Laboratory data

When Hg2Br2 (I4/mmm) is measured, the unit cell is a = 4.65 Å, c = 11.1 Å.

When Gd2Co17 is measured, the unit cell is a = 8.37 Å, c = 12.18 Å.

Researchers measured LiTiO2 (Fm-3m, powder, cubic, disordered Li and Ti) and found that its unit cell is a = 4.14 Å.

Researchers measured LiAl5Si3O10(OH)8 (cookeite (chlorite-Ia)) and found that its unit cell is a = 5.13 Å, b = 8.93 Å, c = 28.7 Å.

When K2S3O6 (Pnam setting) is measured, the unit cell is a = 9.794 Å, b = 13.69 Å, c = 5.742 Å.

Researchers measured CaSiO3(H2O) (suolunite) and found that its unit cell is a = 11.15 Å, b = 19.67 Å, c = 6.08 Å.

When Al72.2Ni10Co17.8 (decagonal quasicrystal, basic Co-rich, rounded period along tenfold axis, along c) is measured, the unit cell is c = 8 Å.

Researchers measured Si2Te3 (hexagonal superstructure cell) and found that its unit cell is c = 13.482 Å.

When AgLa3GeS7 (hexagonal) is measured, the unit cell is a = 10.423 Å.

Researchers measured SN (brown (SN)x polymer, differs from normal form) and found that its unit cell is a = 4.302 Å.

When Ti0.819Mn0.181 (Im-3m, A2) is measured, the unit cell is a = 3.19 Å.

Researchers measured SiC (P63mc, 8H) and found that its unit cell is a = 3.079 Å, c = 20.147 Å.

When Pb7Sb8S19 (heteromorphite, monoclinic) is measured, the unit cell is b = 11.93 Å.

Researchers measured HoPt2Al3 (powder, YPt2Al3 type) and found that its unit cell is a = 10.793 Å, b = 18.695 Å, c = 4.136 Å.

Researchers measured CoSb3 (powder, cubic) and found that its unit cell is a = 9.032 Å.

When K2PdCl4 (H1_5 type) is measured, the unit cell is a = 7.05 Å, c = 4.11 Å.